Experiments find that FeZrF6 (R-3, LiSbF6 type, low-temperature form, at or below 219 K) has a unit cell of c = 14.04 Å. Experiments find that Ge3N4 (hexagonal) has a unit cell of a = 8.2 Å, c = 5.93 Å. Experiment gives GaK2NaP2 a unit cell of a = 6.61 Å, b = 14.49 Å, c = 6.4 Å. Experiments find that SbSI has a unit cell of a = 8.53 Å, b = 10.14 Å, c = 4.09 Å.